Laboratory data

[experimental] NiTi: density = 6.5 g/cm³
[experimental] PuC2 (tetragonal, theoretical density): density = 11 g/cm³
[experimental] Ni (film, electrodeposited, sulfamate bath, as deposited): density = 8.9 g/cm³
[experimental] AgCl (273 K): density = 5.6 g/cm³